Experimental results

| formula | unit cell, lab-measured |
|---|---|
| CuI (P63mc, β (wurtzite), high-temperature phase, stable 402-440 C) | a = 4.31 Å |
| DyCrO3 (orthorhombic) | b = 5.52 Å |
| NaCa2Al5Si13O36(H2O)16 (stilbite, F2/m setting) | a = 13.6 Å, b = 18.2 Å, c = 17.8 Å |
| V2C (anti-α-PbO2 type) | a = 4.577 Å, b = 5.742 Å, c = 5.037 Å |